Values from experiment

formula & method & Poisson's ratio \\
\hline
La (α, 298 K) & experiment & 0.28 \\
Pd80Si20 (amorphous, 293 K) & experiment & 0.416 \\
Be (I-70H grade, 298 K) & experiment & 0.043 \\
U (cast, 298 K) & experiment & 0.21 \\
Pd77.5Ni6Si16.5 (amorphous, 298 K) & experiment & 0.41 \\
Al (Fm-3m, polycrystal, fcc) & experiment & 0.346 \\
KI (polycrystal, 298 K) & experiment & 0.29 \\
Ge (polycrystal, isotropic aggregate, averaged from measured single-crystal elastic constants, 300 K) & experiment & 0.207 \\
Cu (approximate typical value) & experiment & 0.32 \\
Mo (polycrystal, bcc) & experiment & 0.295 \\
Ag (polycrystal, 298 K) & experiment & 0.36 \\
SmS (Fm-3m, NaCl type, transverse strain along [1-10], along [110]) & experiment & 0.435 \\